## GaN (film, 3e+17 carriers per cm³, Mg-doped p-type, annealed in N2 above 700 C)
Experimental results
hole mobility: 10 cm²/(V s)

## ZnO (film, 3.1e+20 carriers per cm³, p-type, As-doped from GaAs substrate, annealed at 700 C, after 90 days, Hall)
Experimental results
hole mobility: 27 cm²/(V s)

## Al70.5Pd21Re8.5 (quasicrystal, low-temperature limit, single-band analysis, Hall)
Experimental results
hole mobility: 0.01 cm²/(V s)

## MoSi2 (hexagonal CrSi2 type, 300 K)
Experimental results
hole mobility: 200 cm²/(V s)

## InAs (relatively pure samples, Hall, 300 K)
Experimental results
hole mobility: 450 cm²/(V s)

## GaSb (film, p-type, single-crystal MBE film on GaAs, carriers 4-6e16 per cm3, 300 K)
Experimental results
hole mobility: 670 cm²/(V s)

## C (diamond, Hall, 300 K)
Experimental results
hole mobility: 1550 cm²/(V s)

## Bi2Te3 (lightly doped, 300 K)
Experimental results
hole mobility: 400 cm²/(V s)

## GaSb (film, 6e+16 carriers per cm³, undoped p-type, plasma-assisted epitaxy on GaAs, Hall)
Experimental results
hole mobility: 750 cm²/(V s)

## C (Fd-3m, film, 2.3e+14 carriers per cm³, diamond, B-doped p-type, homoepitaxial CVD on <100> diamond, record value, 298 K)
Experimental results
hole mobility: 1800 cm²/(V s)

## Ge (very lightly doped limit, 300 K)
Experimental results
hole mobility: 1900 cm²/(V s)

## BiI3 (rhombohedral)
Experimental results
hole mobility: 20 cm²/(V s)

## GaAs (2.5e+19 carriers per cm³, p-type)
Experimental results
hole mobility: 60 cm²/(V s)

## Sb2Te3 (R-3m, film, 1.1e+19 carriers per cm³, (00l) oriented film, Hall, 298 K)
Experimental results
hole mobility: 457 cm²/(V s)

## GaSb (approximate value, 298 K)
Experimental results
hole mobility: 650 cm²/(V s)

## Ge (4e+16 carriers per cm³, p-type, Hall, 300 K)
Experimental results
hole mobility: 1600 cm²/(V s)

## In0.04Ga0.96N (film, 1.2e+18 carriers per cm³, p-type, Mg-doped 3e19 cm-3, 298 K)
Experimental results
hole mobility: 2.1 cm²/(V s)

## AlSb (298 K)
Experimental results
hole mobility: 500 cm²/(V s)

## GaSb (F-43m, 1e+17 carriers per cm³, zincblende, approximate, doping about 1e17 cm-3, 77 K)
Experimental results
hole mobility: 2400 cm²/(V s)

## CdS (hexagonal, 300 K)
Experimental results
hole mobility: 40 cm²/(V s)

## CuGaSe2 (4e+17 carriers per cm³, p-type, vacuum annealed, 300 K)
Experimental results
hole mobility: 60 cm²/(V s)

## GaAs0.07Sb0.93 (polycrystal, 1e+17 carriers per cm³, melt grown, 300 K)
Experimental results
hole mobility: 400 cm²/(V s)

## Ge (impurity concentration 1e16 cm-3, 300 K)
Experimental results
hole mobility: 1300 cm²/(V s)

## CuGaSe2 (5e+18 carriers per cm³, p-type, annealed under S or Se overpressure)
Experimental results
hole mobility: 20 cm²/(V s)

## AlAs (highest reported, 300 K)
Experimental results
hole mobility: 200 cm²/(V s)

## ZnO (film, 6.6e+17 carriers per cm³, N-doped, 298 K)
Experimental results
hole mobility: 7.9 cm²/(V s)

## Si (Fd-3m, diamond, intrinsic material, 300 K)
Experimental results
hole mobility: 461 cm²/(V s)

## CdTe (film, p-type, heavily As-doped, epitaxial, Hall, 290 K)
Experimental results
hole mobility: 74 cm²/(V s)

## HgTe (3e+19 carriers per cm³, p-type, Cu-doped, 77 K)
Experimental results
hole mobility: 90 cm²/(V s)

## PbS (impurity-free, nondegenerate, Hall, 300 K)
Experimental results
hole mobility: 500 cm²/(V s)

## In2Bi (77 K)
Experimental results
hole mobility: 600 cm²/(V s)

## Si (1.2e+16 carriers per cm³, majority carriers, p-type Czochralski, compensated with B and P)
Experimental results
hole mobility: 329 cm²/(V s)